Laboratory data

When In (3d3/2, for In) is measured, the core-level binding energy is 452 eV.
When AlN (film, 1s, N-implanted Al, 5x10^17 ions/cm2, at projected range depth, for N) is measured, the core-level binding energy is 396.5 eV.
Researchers measured Bi1.1Fe0.9O3 (R3c, ceramic, 2p3/2, Fe3+, for Fe) and found that its core-level binding energy is 710.4 eV.
When Mn (2p3/2, for Mn) is measured, the core-level binding energy is 638.7 eV.
When Al2O3 (O 1s, average of database entries, for O) is measured, the core-level binding energy is 531 eV.
Researchers measured ZnO (O 1s, for O) and found that its core-level binding energy is 530.3 eV.
When ZnO (3d, approximate value, for Zn) is measured, the core-level binding energy is 10 eV.
When Au (4f7/2, used as calibration reference, for Au) is measured, the core-level binding energy is 83.8 eV.
When Sb (3s, relative to valence band top, for Sb) is measured, the core-level binding energy is 944 eV.
When Fe2O3 (2p3/2, for Fe) is measured, the core-level binding energy is 711.5 eV.
Researchers measured Tl2CaBa2Cu2O8 (ceramic, 1s, lower-energy component, C1s at 285.0 eV, sample about 80% this phase, for O) and found that its core-level binding energy is 528.9 eV.
Researchers measured TiO2 (I41/amd, film, anatase, 1s, C 1s reference at 285.0 eV, for O) and found that its core-level binding energy is 530 eV.
When CeO2 (3d5/2, for Ce) is measured, the core-level binding energy is 881.9 eV.
Researchers measured Rb (3s, for Rb) and found that its core-level binding energy is 322 eV.
Researchers measured NaNO3 (N 1s, for N) and found that its core-level binding energy is 407.1 eV.
Researchers measured Au (4f7/2, monochromated Al Kα source, for Au) and found that its core-level binding energy is 83.96 eV.
When MoS2 (2H, 3d5/2, approximate, for Mo) is measured, the core-level binding energy is 229.5 eV.
When Se (amorphous, Se 3d, for Se) is measured, the core-level binding energy is 55 eV.
Researchers measured Cu0.9Pd0.1 (2p3/2, for Cu) and found that its core-level binding energy is 932 eV.
Researchers measured Ag2O (3d5/2, for Ag) and found that its core-level binding energy is 367.9 eV.
When NaAlO2 (2p, for Al) is measured, the core-level binding energy is 72.9 eV.
When KSnF3 (Sn 4d, referenced to Au 4f5/2 at 87.0 eV, for Sn) is measured, the core-level binding energy is 26.2 eV.
When U (4s, for U) is measured, the core-level binding energy is 1439 eV.
Researchers measured TiN (film, 2p3/2, for Ti) and found that its core-level binding energy is 454.85 eV.
When Au (4p3/2, for Au) is measured, the core-level binding energy is 546.3 eV.
When Hf0.59Sn0.27Ti0.34O2 (film, 4f7/2, PEALD film with C and Cl impurity, for Hf) is measured, the core-level binding energy is 17.8 eV.
Researchers measured Os (4s, for Os) and found that its core-level binding energy is 655 eV.
Researchers measured Cu3Au (2p1/2, for Cu) and found that its core-level binding energy is 951.6 eV.
When Mo (2p3/2, for Mo) is measured, the core-level binding energy is 2521.1 eV.
Researchers measured NaPdF4 (3d5/2, for Pd) and found that its core-level binding energy is 338.2 eV.
Researchers measured FeOOH (goethite, O 1s, lower of two components, for O) and found that its core-level binding energy is 530.1 eV.
When Ti (3p1/2, for Ti) is measured, the core-level binding energy is 34 eV.